Measured properties

SrO (Fm-3m, rock salt, Hill average from single-crystal constants, 300 K) | lab-measured | shear modulus 58.72 GPa
Ta2AlC (211 MAX phase) | lab-measured | shear modulus 121 GPa
Mg2SiO4 (Pnma, forsterite, Voigt-Reuss-Hill average, 298 K) | lab-measured | shear modulus 80.5 GPa
KMgF3 (Pm-3m, cubic perovskite) | lab-measured | shear modulus 47 GPa
TiO2 (P42/mnm, rutile) | lab-measured | shear modulus 111 GPa
Al (293 K) | lab-measured | shear modulus 26.48 GPa
SiO2 (amorphous, minimum value, for thick fused quartz fibers) | lab-measured | shear modulus 30 GPa
UO2 (polycrystal, cubic, polycrystal average from single-crystal data, 293 K) | lab-measured | shear modulus 87 GPa
TlBr | lab-measured | shear modulus 8.8 GPa
BaF2 (Fm-3m, fluorite) | lab-measured | shear modulus 25.1 GPa
Nb (0 K) | lab-measured | shear modulus 38.2 GPa
Ti (P63/mmc, α, hcp, shear in {10-10} plane, along [11-20], 298 K) | lab-measured | shear modulus 34 GPa
SiC | lab-measured | shear modulus 172 GPa
KAlSi3O8 (microcline, literature value used as rock-model input) | lab-measured | shear modulus 27.2 GPa
HfC0.967 (polycrystal, hot-pressed, adjusted to zero porosity, 298 K) | lab-measured | shear modulus 193 GPa
MgSiO3 (R-3, ilmenite, Voigt-Reuss-Hill average, 298 K) | lab-measured | shear modulus 132 GPa
Li0.33La0.56TiO3 | lab-measured | shear modulus 80 GPa
W (approximate) | lab-measured | shear modulus 150 GPa
Pt0.798Ir0.202 (673 K) | lab-measured | shear modulus 78.2 GPa
Ni (1073 K) | lab-measured | shear modulus 48.44 GPa
Pd (1273 K) | lab-measured | shear modulus 27.4 GPa
Pd77.5Cu6Si16.5 (amorphous, 298 K) | lab-measured | shear modulus 31.3 GPa
SiO2 | lab-measured | shear modulus 44 GPa
SiO2 (amorphous, fused silica, 298 K) | lab-measured | shear modulus 33 GPa
RbMnF3 (Pm-3m, cubic perovskite, Hill average of measured single-crystal elastic constants, 300 K) | lab-measured | shear modulus 34.1 GPa
Mg (298 K) | lab-measured | shear modulus 16.5 GPa
RbF (Fm-3m, rocksalt) | lab-measured | shear modulus 13 GPa
Tm | lab-measured | shear modulus 30.5 GPa
Ni76P24 (amorphous, quenched) | lab-measured | shear modulus 33.5 GPa
V | lab-measured | shear modulus 46.5 GPa
Fe (along [100]) | lab-measured | shear modulus 115.64 GPa
Ti3GeC2 (312 MAX phase) | lab-measured | shear modulus 142 GPa